According to lab measurements, EuCdGeS4 (orthorhombic, X-ray density from lattice parameters) has a density of 4.59 g/cm³. In the laboratory, Fe(SO4)(OH)(H2O)2 (P21/m, butlerite) shows a density of 2.55 g/cm³. According to lab measurements, Cu2As2O7(H2O)3 has a density of 3.65 g/cm³. In the laboratory, Al(SO4)(OH)(H2O)5 (P21/c, jurbanite, X-ray density) shows a density of 1.828 g/cm³. In the laboratory, Ho3Al5O12 (Ia-3d, garnet) shows a density of 6.297 g/cm³. According to lab measurements, Be3Al2Si6O18 (beryl, synthetic emerald, approximate value) has a density of 2.65 g/cm³. In the laboratory, Na2B4O5(OH)4(H2O)3 (R32, tincalconite, X-ray density) shows a density of 1.91 g/cm³. According to lab measurements, MgF2 (P42/mnm, sellaite, rutile type, 291 K) has a density of 3.177 g/cm³. According to lab measurements, Ba2DyNbO6 (Fm-3m) has a density of 6.89 g/cm³. In the laboratory, Pb7Sb12S25 (P-1, robinsonite) shows a density of 5.4 g/cm³. According to lab measurements, WO3 has a density of 7.27 g/cm³. According to lab measurements, MnSe (Fm-3m, α, NaCl type) has a density of 5.456 g/cm³. In the laboratory, LiBH4 (orthorhombic) shows a density of 0.66 g/cm³. In the laboratory, HgS (β, 298 K) shows a density of 7.7 g/cm³. According to lab measurements, AgI (iodargyrite) has a density of 5.684 g/cm³. According to lab measurements, FeO(OH) (Pnma, goethite (α), 298 K) has a density of 4.268 g/cm³. According to lab measurements, NH4HS (293 K) has a density of 1.17 g/cm³. According to lab measurements, GeTe (distorted NaCl type) has a density of 6.29 g/cm³. According to lab measurements, Mn2O3 has a density of 4.8 g/cm³. According to lab measurements, CoSO4(H2O)6 has a density of 2 g/cm³. According to lab measurements, Sn (β (white), 293 K) has a density of 7.31 g/cm³. According to lab measurements, S (orthorhombic, 298 K) has a density of 2.086 g/cm³. In the laboratory, NbI5 (monoclinic) shows a density of 5.11 g/cm³. According to lab measurements, CaMg2As2 (P-3m1, Al2CaSi2 type) has a density of 3.4 g/cm³.